compound	magnetic order (measured)
Gd3Co11B4	ferrimagnetic
MgFe2O4	ferrimagnetic
ZnFe2O4 (spinel, below 8 K)	antiferromagnetic
TbCo12B6 (R-3m)	ferrimagnetic
Ni49.2Mn29.6Ga21.2 (10M martensite)	ferromagnetic
NpS (NaCl type, type II)	antiferromagnetic
NdFe12B6 (sample not single phase)	ferromagnetic
Pb2NiReO6 (perovskite)	ferrimagnetic
K0.5Rb1.5AgF4 (layered perovskite)	ferromagnetic
Co4P (amorphous)	ferromagnetic
Co (strong itinerant-electron ferromagnet)	ferromagnetic
PuSb2 (Cmce, LaSb2 type)	antiferromagnetic
GdSb (Fm-3m, NaCl type)	antiferromagnetic
Ni0.825P0.175 (amorphous, weak homogeneous ferromagnet)	ferromagnetic
PrNi5 (nuclear spin order, hyperfine enhanced)	ferromagnetic
CeCoGe2.2Si0.8 (I4mm, polycrystal, BaNiSn3 type)	antiferromagnetic
Co2HfSn	ferromagnetic
MgV2O4 (I41/amd, tetragonal spinel)	antiferromagnetic
MnCr2O4 (spinel, spiral components at low temperature)	ferrimagnetic
Sr2FeMoO6 (polycrystal)	ferrimagnetic
YCrO3 (perovskite)	antiferromagnetic
TbCr(CN)6(H2O)4 (orthorhombic)	ferrimagnetic
BiFeO3 (incommensurate)	antiferromagnetic
V2O3 (low-temperature monoclinic insulating phase)	antiferromagnetic